Reported measurements

Gd3Sc2Ga3O12 (Ia-3d, garnet) | measured | melting point 1820 °C
NF3 (solid) | measured | melting point -208 °C
Al2O3 (alpha) | measured | melting point 2050 °C
NO3Cl (solid, in vacuum) | measured | melting point -107 °C
Ir2P (congruent) | measured | melting point 1350 °C
ZnFe2O4 | measured | melting point 1590 °C
TaC | measured | melting point 3980 °C
KBr (Fm-3m, NaCl type) | measured | melting point 748 °C